Values from experiment

HIO3 (α) by measurement -> elastic constant C11 57 GPa
NaF (295 K) by measurement -> elastic constant C11 97 GPa
Sb (295 K) by measurement -> elastic constant C11 101 GPa
LiCl (Fm-3m, NaCl structure, adiabatic, 4.2 K) by measurement -> elastic constant C11 61 GPa
Al2O3 (trigonal (-3m)) by measurement -> elastic constant C11 496 GPa
Li (195 K) by measurement -> elastic constant C11 13 GPa
Cu (298 K) by measurement -> elastic constant C11 168 GPa
AgCl (cubic, 298 K) by measurement -> elastic constant C11 60 GPa
Ag3AsS3 (proustite, 298 K) by measurement -> elastic constant C11 60 GPa
SiO2 (β-quartz) by measurement -> elastic constant C11 117 GPa
Al2SiO5 (sillimanite) by measurement -> elastic constant C11 287 GPa
FeSO4(H2O)7 (monoclinic, monoclinic, unique axis along z) by measurement -> elastic constant C11 35 GPa
Cu (adiabatic, 293 K) by measurement -> elastic constant C11 168 GPa
SiO2 (quartz, at 273 or 293 K) by measurement -> elastic constant C11 87 GPa
Rb (80 K) by measurement -> elastic constant C11 3 GPa
ZnO (P63mc, wurtzite, 298 K) by measurement -> elastic constant C11 206 GPa